In the laboratory, Na1.34K1.58Mg1.10Fe0.02Al5.04Si30.93O72(H2O)18.66 (at 589 nm, ferrierite, natural sample, analysed composition, least principal value) shows a refractive index of 1.5.
In the laboratory, Y2O3 (film, at 9000 nm, e-beam evaporated) shows a refractive index of 1.7.
In the laboratory, CdS (along c) shows a refractive index of 2.5.
According to lab measurements, K2B4O5(OH)4(H2O)2 (at 589 nm, greatest principal value) has a refractive index of 1.5.
In the laboratory, Na2Sr2Al2PO4F9 (at 589 nm, bøggildite, greatest principal value) shows a refractive index of 1.5.
In the laboratory, Y2O3 (film, at 546 nm) shows a refractive index of 1.8.
According to lab measurements, Nb2O5 (amorphous, film, sputtered film, visible range) has a refractive index of 2.2.
According to lab measurements, GaAs has a refractive index of 3.6.
According to lab measurements, Gd3Sc2Ga3O12 (at 1060 nm, Nd,Cr-codoped laser crystal) has a refractive index of 1.9.
In the laboratory, Cu (film, at 2480 nm) shows a refractive index of 1.1.
In the laboratory, Na2Ca2Al6Si9O30(H2O)8 (C2, at 589 nm, mesolite, approximate, greatest principal value) shows a refractive index of 1.5.
According to lab measurements, Al2SiO5 (Pnma, at 589 nm, sillimanite, 0.021 Fe per formula unit, middle principal value) has a refractive index of 1.7.